By experiment, one obtains for GaAs (microwave substrate) a static permittivity of 13.
By experiment, one obtains for CaTiO3 (ceramic, 298 K) a static permittivity of 160.
Measurements on Nd(Mg0.5Ti0.5)O3 (ceramic, at microwave frequency) yield a static permittivity of 26.
By experiment, one obtains for Al2O3 (hexagonal) a static permittivity of 9.4.
Measurements on CdS (P63mc, wurtzite, in the basal plane) yield a static permittivity of 8.3.
By experiment, one obtains for Nb3O7Cl (20 Hz to 100 MHz, along b) a static permittivity of 85.
Measurements on HfO2 (film) yield a static permittivity of 20.
By experiment, one obtains for Be3Al2Si6O18 (beryl, at about 100 Hz) a static permittivity of 6.3.
By experiment, one obtains for MnWO4 (at 5-500 kHz, along b, 298 K) a static permittivity of 14.
Measurements on MgSO4 (at 1.6 MHz) yield a static permittivity of 8.2.
Measurements on LaAlO3 (film, sputtered at 700 C, annealed in nitrogen) yield a static permittivity of 25.
Measurements on HfS2 (in the basal plane) yield a static permittivity of 23.